Measured properties

Measurements on Sm2S3 (α, for Sm, 298 K) yield an effective paramagnetic moment of 1.64 μB.
Measurements on Ho0.2Y0.8Rh2Si2 (polycrystal, for Ho) yield an effective paramagnetic moment of 10.6 μB.
By experiment, one obtains for Tb2O1.6F0.4Bi (polycrystal, nominal 20% F on O site, for Tb) an effective paramagnetic moment of 9.71 μB.
Measurements on GdIn3 (Pm-3m, AuCu3 type, for Gd) yield an effective paramagnetic moment of 8.2 μB.
By experiment, one obtains for Cs2WBr6 (for W, 298 K) an effective paramagnetic moment of 1.72 μB.
Measurements on GdFe4As12 (Im-3, filled skutterudite, per formula unit, one rare-earth atom, for Gd) yield an effective paramagnetic moment of 8.09 μB.
Measurements on Ce2Sn3 (for Ce) yield an effective paramagnetic moment of 2.55 μB.
Measurements on UPd2Al3 (Curie-Weiss fit above 500 K, for U, along c) yield an effective paramagnetic moment of 3.2 μB.
Measurements on CoTiO3 (R-3, ilmenite, for Co) yield an effective paramagnetic moment of 5.17 μB.
Measurements on CrCl3 (for Cr) yield an effective paramagnetic moment of 3.69 μB.
Measurements on Fe(SO4)(OH)(H2O)2 (parabutlerite, single-temperature value near room temperature, lowered by antiferromagnetic coupling, for Fe) yield an effective paramagnetic moment of 3.3 μB.
By experiment, one obtains for Fe0.813Al0.187 (for Fe, 1350 to 1500 K) an effective paramagnetic moment of 3.33 μB.